Measured properties

Measurements on Si (crystal preannealed at 1350 C, for O, 543 to 673 K) yield a diffusion prefactor D0 of 0.17 cm²/s.
Measurements on Cu0.75Sb0.25 (polycrystal, β, for Cu, 793 to 903 K) yield a diffusion prefactor D0 of 0.00199 cm²/s.
Measurements on Mn0.01Zr0.99 (polycrystal, for Mn, 1173 to 1473 K) yield a diffusion prefactor D0 of 0.00138 cm²/s.
By experiment, one obtains for Ti (β, technical titanium in air, for O) a diffusion prefactor D0 of 0.14 cm²/s.
By experiment, one obtains for Zr (β, for O, 1323 to 1473 K) a diffusion prefactor D0 of 0.977 cm²/s.
Measurements on CdS (for Ag) yield a diffusion prefactor D0 of 0.007 cm²/s.
Measurements on InAs (for Se, 900 to 1200 K) yield a diffusion prefactor D0 of 13 cm²/s.
By experiment, one obtains for Au (fcc, mono-vacancy contribution, two-exponential analysis, for Au) a diffusion prefactor D0 of 0.04 cm²/s.
Measurements on Mo0.25Ti0.75 (polycrystal, for U, 1173 to 1673 K) yield a diffusion prefactor D0 of 6.03 cm²/s.
By experiment, one obtains for TiC0.97 (for C, 1773 to 2973 K) a diffusion prefactor D0 of 7 cm²/s.
By experiment, one obtains for Mo0.162Nb0.838 (intrinsic diffusion coefficient, for Nb) a diffusion prefactor D0 of 1900 cm²/s.
Measurements on Fe (fcc, for Mn) yield a diffusion prefactor D0 of 0.4 cm²/s.
By experiment, one obtains for Fe (γ, for Hf, 1371 to 1625 K) a diffusion prefactor D0 of 3600 cm²/s.
Measurements on ZnS (F-43m, zinc blende, 0.5 atm S2 vapor, for S) yield a diffusion prefactor D0 of 8e-05 cm²/s.
Measurements on Ni3Sn2 (P63/mmc, polycrystal, B8_2, for Ni, 1173 to 1375 K) yield a diffusion prefactor D0 of 678 cm²/s.
By experiment, one obtains for AgCl (for Cu, 443 to 718 K) a diffusion prefactor D0 of 0.00979 cm²/s.
By experiment, one obtains for MgAl2O4 (for Mg) a diffusion prefactor D0 of 200 cm²/s.
By experiment, one obtains for Li (Im-3m, bcc, low-temperature term of two-exponential fit, for Li) a diffusion prefactor D0 of 0.038 cm²/s.
By experiment, one obtains for PbSe (undoped, congruently subliming composition, for Pb, 673 to 1073 K) a diffusion prefactor D0 of 4.98e-06 cm²/s.
By experiment, one obtains for Mg (for Mg, in the basal plane, 740 to 908 K) a diffusion prefactor D0 of 1.5 cm²/s.
By experiment, one obtains for Se (polycrystal, for Tl, 333 to 423 K) a diffusion prefactor D0 of 0.002 cm²/s.
By experiment, one obtains for InAs (for Se) a diffusion prefactor D0 of 10 cm²/s.
By experiment, one obtains for Zr (β, chemical diffusion, 0-41 at.% H, for H, 1033 to 1283 K) a diffusion prefactor D0 of 0.00532 cm²/s.
Measurements on Si (intrinsic doping, inert ambient, for B, 1113 to 1523 K) yield a diffusion prefactor D0 of 24 cm²/s.
By experiment, one obtains for TaSi2 (for P, 933 to 1183 K) a diffusion prefactor D0 of 6.44e-10 cm²/s.
By experiment, one obtains for V0.005Zr0.995 (polycrystal, for Zr, 1166 to 1480 K) a diffusion prefactor D0 of 4.5e-05 cm²/s.
By experiment, one obtains for Fe0.9912Mo0.0088 (polycrystal, paramagnetic, for Fe, 953 to 1173 K) a diffusion prefactor D0 of 23.6 cm²/s.
By experiment, one obtains for Fe (Im-3m, α, ferromagnetic, for Co, 956 to 1000 K) a diffusion prefactor D0 of 7.19 cm²/s.
Measurements on NbGe2 (polycrystal, interdiffusion, for Ge, 1243 to 1723 K) yield a diffusion prefactor D0 of 0.064 cm²/s.
By experiment, one obtains for Ti (polycrystal, beta, low-energy term of two-exponential fit, for Cr, 1223 to 1873 K) a diffusion prefactor D0 of 0.005 cm²/s.
Measurements on Zr (β, for Mn, 1225 to 1420 K) yield a diffusion prefactor D0 of 0.0056 cm²/s.
By experiment, one obtains for InP (for Au) a diffusion prefactor D0 of 1.3e-05 cm²/s.